Measured properties

[measured] Ni (chemical diffusion, 0-5 at% W, for W, 1373 to 1573 K): activation energy of diffusion = 295 kJ/mol
[measured] Ni0.698Co0.302 (57Co tracer, for Co, 853 to 1253 K): activation energy of diffusion = 271.7 kJ/mol
[measured] Ni0.727Cr0.273 (for Cr, 1273 to 1623 K): activation energy of diffusion = 229.4 kJ/mol
[measured] Sn (polycrystal, for Fe, 387 to 462 K): activation energy of diffusion = 51.1 kJ/mol
[measured] Hf (chemical diffusion, for O, 773 to 1323 K): activation energy of diffusion = 212.9 kJ/mol
[measured] Ti0.957Fe0.043 (for Nb, 1273 to 1523 K): activation energy of diffusion = 146.1 kJ/mol
[measured] Ca2Mg0.5AlSi1.5O7 (melilite, for O, 973 to 1573 K): activation energy of diffusion = 140.2 kJ/mol
[measured] Mo (Im-3m, bcc, for C): activation energy of diffusion = 171.6 kJ/mol
[measured] Mg2SiO4 (Pnma, forsterite, 30Si tracer, for Si, 1573 to 1973 K): activation energy of diffusion = 376 kJ/mol
[measured] Th (for Th): activation energy of diffusion = 349.6 kJ/mol
[measured] Ag (for Ni): activation energy of diffusion = 230 kJ/mol
[measured] U (gamma, for Nb, 1063 to 1375 K): activation energy of diffusion = 166 kJ/mol
[measured] Fe (chemical diffusion, at 0% Cr, for Cr, 1044 to 1124 K): activation energy of diffusion = 299.3 kJ/mol
[measured] Fe (Fm-3m, γ (fcc), 0.1 at% C, for C): activation energy of diffusion = 152.8 kJ/mol
[measured] Be (for Co, 1253 to 1493 K): activation energy of diffusion = 287 kJ/mol
[measured] P (α, for P, 295 to 316 K): activation energy of diffusion = 114.7 kJ/mol
[measured] Nb0.03U0.97 (γ, intrinsic diffusion in alloy, for Nb, 966 to 1298 K): activation energy of diffusion = 164.7 kJ/mol
[measured] YbPO4 (I41/amd, zircon structure, 3He, synthetic, for He): activation energy of diffusion = 116 kJ/mol
[measured] SiO2 (β quartz, 18O exchange with O2, below 0.1 MPa, for O, 1283 to 1493 K): activation energy of diffusion = 230 kJ/mol
[measured] Ge (for B): activation energy of diffusion = 439 kJ/mol
[measured] Fe2SiO4 (fayalite, for Mg, along c, 1398 to 1473 K): activation energy of diffusion = 246 kJ/mol
[measured] Nb (second term of two-exponential fit, for Nb, 1354 to 2690 K): activation energy of diffusion = 443 kJ/mol
[measured] MgO (Fm-3m, periclase, nominally dry, for O): activation energy of diffusion = 370 kJ/mol
[measured] Fe (α and δ, chemical diffusion, for Sn, 1183 to 1680 K): activation energy of diffusion = 221 kJ/mol
[measured] SiO2 (quartz, for Cs, along c): activation energy of diffusion = 138 kJ/mol
[measured] Fe (γ (fcc), for C): activation energy of diffusion = 134 kJ/mol
[measured] V (polycrystal, for Zr, 1578 to 1888 K): activation energy of diffusion = 369.2 kJ/mol
[measured] Al2O3 (R-3c, polycrystal, α, for Al, 1473 to 1973 K): activation energy of diffusion = 577 kJ/mol
[measured] Fe (γ, for Ni): activation energy of diffusion = 268 kJ/mol
[measured] Ag (for Ar, 873 to 1073 K): activation energy of diffusion = 140.7 kJ/mol
[measured] Nb0.805Mo0.195 (for Nb, 1973 to 2373 K): activation energy of diffusion = 468.9 kJ/mol
[measured] Zn (for In, along c, 444 to 689 K): activation energy of diffusion = 80 kJ/mol